Experimental results

composition	activation energy of diffusion (lab-measured) [kJ/mol]
Co (ferromagnetic range, for Zn, 1081 to 1393 K)	266.7
Cd (for Zn, along c, 428 to 593 K)	75.5
Ag (within grains, for Ag)	193
V (polycrystal, for P, 1473 to 1723 K)	208.5
In0.47Pd0.53 (polycrystal, for Pd, 996 to 1425 K)	222
Fe (Im-3m, bcc, self-diffusion, for Fe)	251
Pb (for In, 437 to 493 K)	112.2
Cr0.84Fe0.16 (polycrystal, for Fe, 1313 to 1673 K)	342.9
Cu (second term of two-exponential fit, for Cu, 573 to 1334 K)	237.4
Ag (for Se, 759 to 1109 K)	157.4
Ge (for Ag, 983 to 1173 K)	96
Si (for Ge, 1400 to 1700 K)	510
Co (for C, 723 to 1073 K)	149.3
Cu (fcc, for Cu, 973 to 1263 K)	196
ZrO2 (for O, 723 to 1223 K)	220.9
Ti (polycrystal, β, low-energy term of two-exponential fit, for Ti, 1171 to 1813 K)	130.6
Co (linear fit to slightly curved Arrhenius plot, for Co, 923 to 1743 K)	304
W (for W, 2943 to 3498 K)	641
Cu (for Cu)	210.9
NiO (oxygen pressure 0.01 atm, for Fe, 1334 to 1514 K)	76.2
Zn (for Ni, along c, 563 to 663 K)	136
Fe0.9345Si0.0655 (polycrystal, for Fe, 1073 to 1373 K)	242
Fe3Al (A2/B2, approximate composition, for In)	214
SiO2 (amorphous, vitreous, molecular diffusion, for D = D0 T exp(-Q/RT), for He)	20